{"formula": "CrSb2 (Pnnm, marcasite/loellingite type)", "source": "measured", "magnetic order": "antiferromagnetic"}
{"formula": "Fe0.4Mn0.6 (fcc)", "source": "measured", "magnetic order": "antiferromagnetic"}
{"formula": "MnBi6Te10", "source": "measured", "magnetic order": "antiferromagnetic"}
{"formula": "NaMnF3", "source": "measured", "magnetic order": "antiferromagnetic"}